Cd (polycrystal, directional average of measured single-crystal data, 500 K) by measurement -> linear thermal expansion coefficient 36 10⁻⁶/K
Cu (polycrystal, annealed) by measurement -> linear thermal expansion coefficient 16.7 10⁻⁶/K
Al2O3 (ceramic, typical value, density 3.75 g/cm3, not fully dense) by measurement -> linear thermal expansion coefficient 8.1 10⁻⁶/K
B4C (ceramic, typical value) by measurement -> linear thermal expansion coefficient 5.5 10⁻⁶/K
LiF (293 K) by measurement -> linear thermal expansion coefficient 33.2 10⁻⁶/K
SiO2 (tridymite, mean over range including displacive transitions, 293 to 473 K) by measurement -> linear thermal expansion coefficient 25 10⁻⁶/K
B by measurement -> linear thermal expansion coefficient 8.5 10⁻⁶/K
Ag by measurement -> linear thermal expansion coefficient 19.17 10⁻⁶/K
La0.99MnO3 (298 to 1373 K) by measurement -> linear thermal expansion coefficient 11.2 10⁻⁶/K
Pb (approximate rounded value) by measurement -> linear thermal expansion coefficient 30 10⁻⁶/K
BeO (along a, 301 to 525 K) by measurement -> linear thermal expansion coefficient 7.1 10⁻⁶/K
Cu (polycrystal, annealed, oxygen-free high-conductivity copper) by measurement -> linear thermal expansion coefficient 17 10⁻⁶/K
Sn (white, 293 K) by measurement -> linear thermal expansion coefficient 23.4 10⁻⁶/K
Sb (mean from 0 °C, in the basal plane, 273.15 to 323.15 K) by measurement -> linear thermal expansion coefficient 8 10⁻⁶/K
GaAs (negative minimum of expansion, 30 K) by measurement -> linear thermal expansion coefficient -0.5 10⁻⁶/K
Th (fcc, 30 to 600 K) by measurement -> linear thermal expansion coefficient 11.9 10⁻⁶/K
La1.85Sr0.15CuO4 (polycrystal, average, no preferred orientation, 293 K) by measurement -> linear thermal expansion coefficient 12 10⁻⁶/K
La2O3 (1200 K) by measurement -> linear thermal expansion coefficient 16.3 10⁻⁶/K
Sn (commercially pure, 298 K) by measurement -> linear thermal expansion coefficient 23.8 10⁻⁶/K
Au (1200 K) by measurement -> linear thermal expansion coefficient 19.1 10⁻⁶/K
Mo2C (along c, 273 to 1073 K) by measurement -> linear thermal expansion coefficient 8.2 10⁻⁶/K
Al2O3 (γ, typical approximate value, washcoat material) by measurement -> linear thermal expansion coefficient 8 10⁻⁶/K
Nb3B4 (1300 to 2300 K) by measurement -> linear thermal expansion coefficient 10.3 10⁻⁶/K
BN (ceramic, hexagonal, approximate) by measurement -> linear thermal expansion coefficient 2 10⁻⁶/K
Sc2Si2O7 (ceramic, 298 to 1723 K) by measurement -> linear thermal expansion coefficient 5.37 10⁻⁶/K
Cu (annealed, 293 K) by measurement -> linear thermal expansion coefficient 16.5 10⁻⁶/K
Se (P3121, trigonal gray, in the basal plane, 291 K) by measurement -> linear thermal expansion coefficient 74.1 10⁻⁶/K
CaF2 (Fm-3m) by measurement -> linear thermal expansion coefficient 19.5 10⁻⁶/K
CdTe (cubic) by measurement -> linear thermal expansion coefficient 5 10⁻⁶/K
Ni (10 K) by measurement -> linear thermal expansion coefficient 0.05 10⁻⁶/K
NbZr(PO4)3 (73 to 1473 K) by measurement -> linear thermal expansion coefficient -2.07 10⁻⁶/K
Al2O3 (ceramic, 99.9 wt% pure, 298 to 773 K) by measurement -> linear thermal expansion coefficient 7.4 10⁻⁶/K